Measured properties

[experimental] GaAs (acceptor, Ga site, for Mg): defect level above the valence band = 28.8 meV
[experimental] CdSe (acceptor, for As): defect level above the valence band = 750 meV
[experimental] HgSe (resonant donor Fe2+/Fe3+, substitutional, in conduction band of zero-gap host, from Fermi level using HgSe band structure, for Fe, 4.2 K): defect level above the valence band = 230 meV
[experimental] Ge (double acceptor, neutral, substitutional, for Be): defect level above the valence band = 24.45 meV
[experimental] SiC (R3m, 15R, acceptor, h-site, for Ga, 4 K): defect level above the valence band = 282 meV
[experimental] Si (double acceptor, -/2- transition, thermal activation energy, for Zn): defect level above the valence band = 617 meV
[experimental] GaAs (acceptor, neutral ground state, bulk, for Mn): defect level above the valence band = 113 meV
[experimental] GaAs (F-43m, zincblende, acceptor, substitutional on Ga site, neutral acceptor hole binding energy, for Mn): defect level above the valence band = 112.4 meV
[experimental] Si (acceptor, ionisation energy, for Al): defect level above the valence band = 68.5 meV
[experimental] Si (acceptor, approximate, for Au): defect level above the valence band = 615 meV
[experimental] GaAs (for Co): defect level above the valence band = 160 meV
[experimental] GaN (P63mc, 2H, acceptor, shallowest reported, for Mg, 300 K): defect level above the valence band = 140 meV
[experimental] GaN (film, acceptor, Be-implanted and annealed, from Arrhenius slope of sheet hole concentration, for Be): defect level above the valence band = 127 meV
[experimental] ZnO (deep acceptor, from zero-phonon energy derived with Huang-Rhys factor, for Li): defect level above the valence band = 700 meV